[lab-measured] Ba4Nd7.933Bi1.4Ti18O54 (ceramic, at microwave frequencies): static permittivity = 94
[lab-measured] Ba5SrNb4TiO18 (ceramic, at microwave frequency): static permittivity = 48
[lab-measured] Ba0.46Sr0.54ZrO3 (ceramic, at 5 GHz, 293 K): static permittivity = 35
[lab-measured] La0.967Mg0.45Ti0.55O3 (ceramic, at 6.6 GHz): static permittivity = 28